Measured properties

Experiments find that Fe3Al (Fm-3m, DO3, Fe_II site, spin moment, corrected to perfect atomic order, for Fe, 300 K) has an ordered moment of 2.18 μB.

Experiment gives UOS (P4/nmm, for U, 4.2 K) an ordered moment of 1.9 μB.

Experiments find that UGa2 (average value, for U, 27 K) has an ordered moment of 3 μB.

Experiments find that MnS2 (Pa-3, for Mn, 4.2 K) has an ordered moment of 5 μB.

Experiment gives Pr2Co7B3 (P6/mmm, 1a site, for Pr, 2 K) an ordered moment of 2 μB.

Experiment gives Pr2Fe14B (8j1 site, for Fe, 77 K) an ordered moment of 3.3 μB.

Experiments find that TlFeS2 (C2/m, moment perpendicular to chain, for Fe) has an ordered moment of 1.85 μB.

Experiments find that CrF3 (distorted ReO3 type, for Cr) has an ordered moment of 3 μB.

Experiment gives K5V3F14 (P4/mnc, chiolite type, V(1) site, approximate, antiparallel to V(2), for V, 4.2 K) an ordered moment of 0.8 μB.

Experiments find that La2CuO4 (orthorhombic, average per Cu, well below Neel temperature, for Cu) has an ordered moment of 0.6 μB.

Experiments find that TmCrO3 (Pnma, for Tm, 4.2 K) has an ordered moment of 0.8 μB.

Experiments find that CoAl0.1Fe1.9O4 (spinel, Co2+ on octahedral B site, for Co, 10 K) has an ordered moment of 2.99 μB.